{"formula": "MgF2", "source": "experimental", "Grüneisen parameter": 1.22}
{"formula": "AlAs (high-temperature value)", "source": "experimental", "Grüneisen parameter": 0.66}
{"formula": "W (bcc, from expansion, compressibility and heat capacity, 298 K)", "source": "experimental", "Grüneisen parameter": 1.62}
{"formula": "CaO (600 K)", "source": "experimental", "Grüneisen parameter": 1.37}
{"formula": "Cu (close-packed)", "source": "experimental", "Grüneisen parameter": 2}
{"formula": "CaO (900 K)", "source": "experimental", "Grüneisen parameter": 1.36}
{"formula": "NaCl", "source": "experimental", "Grüneisen parameter": 1.6}
{"formula": "MgO (298 K)", "source": "experimental", "Grüneisen parameter": 1.59}
{"formula": "MgAl2O4 (Fd-3m, spinel, natural ordered spinel, 943 K)", "source": "experimental", "Grüneisen parameter": 1.27}
{"formula": "Sn (white (beta))", "source": "experimental", "Grüneisen parameter": 2.27}
{"formula": "MgAl2O4 (Fd-3m, spinel, natural ordered spinel, 298 K)", "source": "experimental", "Grüneisen parameter": 1.52}
{"formula": "RbMnF3", "source": "experimental", "Grüneisen parameter": 1.49}
{"formula": "As (thermodynamic)", "source": "experimental", "Grüneisen parameter": 1.44}
{"formula": "Pd (Fm-3m, fcc)", "source": "experimental", "Grüneisen parameter": 2.18}
{"formula": "ZnS (high-temperature value)", "source": "experimental", "Grüneisen parameter": 0.75}
{"formula": "LiF (Fm-3m, rocksalt, low-temperature limit)", "source": "experimental", "Grüneisen parameter": 1.7}
{"formula": "Li (298 K)", "source": "experimental", "Grüneisen parameter": 0.98}
{"formula": "NaCl", "source": "experimental", "Grüneisen parameter": 1.51}
{"formula": "As (298 K)", "source": "experimental", "Grüneisen parameter": 1.44}
{"formula": "(Mg0.4Fe0.6)2SiO4 (Fd-3m, spinel, thermodynamic gamma from measured heat capacity)", "source": "experimental", "Grüneisen parameter": 1.23}
{"formula": "Al (273 K)", "source": "experimental", "Grüneisen parameter": 2.3}
{"formula": "MgO (298 K)", "source": "experimental", "Grüneisen parameter": 1.387}
{"formula": "MgAl2O4 (300 K)", "source": "experimental", "Grüneisen parameter": 1.51}
{"formula": "Fe (Fe I)", "source": "experimental", "Grüneisen parameter": 1.68}
{"formula": "Mn (from cV/beta extrapolated to 0 K)", "source": "experimental", "Grüneisen parameter": 2.6}
{"formula": "ZrSiO4 (I41/amd, zircon, 298 K)", "source": "experimental", "Grüneisen parameter": 1.071}
{"formula": "Cd (hexagonal, 298 K)", "source": "experimental", "Grüneisen parameter": 2.19}
{"formula": "ThO2 (high-temperature value)", "source": "experimental", "Grüneisen parameter": 1.97}
{"formula": "C (diamond, derived from expansion, compressibility and heat capacity)", "source": "experimental", "Grüneisen parameter": 1.1}
{"formula": "BaF2 (Fm-3m, fluorite, 298 K)", "source": "experimental", "Grüneisen parameter": 1.806}
{"formula": "KBr", "source": "experimental", "Grüneisen parameter": 1.45}
{"formula": "LiF (average, value at 0 K)", "source": "experimental", "Grüneisen parameter": 1.6}